Measured properties

## LiF (polycrystal, cubic, polycrystal average from single-crystal data, 293 K)
Lab-measured results
Young's modulus: 116 GPa

## SiO2 (amorphous, fused silica, 298 K)
Lab-measured results
Young's modulus: 75 GPa

## NaClO3 (cubic, along [110])
Lab-measured results
Young's modulus: 31.3 GPa

## FeAl
Lab-measured results
Young's modulus: 260 GPa